Reported measurements

Task: give the experimental result for CuGaS2 (at 580 nm, gallite).
Answer: reflectance 21.4 %

Task: give the experimental result for FeS2 (Pa-3, pyrite, polished surface).
Answer: reflectance 54.5 %

Q: What reflectance has been measured for Cu3SnS4 (I-42m, at 700 nm, kuramite, polished section, natural mineral with minor Fe and Zn)?
A: 26.3 %.

Task: give the experimental result for NaFeS2(H2O)2 (C2/c, at 580 nm, erdite, R2, maximum of bireflectance).
Answer: reflectance 22.8 %

Task: give the experimental result for CoSi (film, at 644 nm, 298 K).
Answer: reflectance 47 %

Q: What reflectance has been measured for Au (at 2000 nm, 298 K)?
A: 98.5 %.

Q: What reflectance has been measured for Cu (film, at 400 nm, freshly evaporated mirror coating, normal incidence)?
A: 47.5 %.

Task: give the experimental result for CuAs2 (P21/c, at 640 nm, paxite, R1, polished section).
Answer: reflectance 43.7 %

Q: What reflectance has been measured for Cu3AsS4 (at 400 nm, enargite, unpolarised, mean over many grains, natural mineral)?
A: 27.4 %.

Q: What reflectance has been measured for NiS (at 540 nm, millerite, minimum)?
A: 53 %.

Task: give the experimental result for Cu (film, at 200 nm).
Answer: reflectance 35.8 %

Task: give the experimental result for HgTe (at 640 nm, coloradoite).
Answer: reflectance 34.8 %

Task: give the experimental result for TlCu7Se4 (at 400 nm, crookesite, R2, natural mineral, polished section).
Answer: reflectance 37.3 %

Task: give the experimental result for Fe (at 15000 nm).
Answer: reflectance 97 %

Task: give the experimental result for Fe (at 370 nm, mean of natural iron samples, polished section).
Answer: reflectance 48.6 %

Task: give the experimental result for TlCl (at 50000 nm, polished surface).
Answer: reflectance 3 %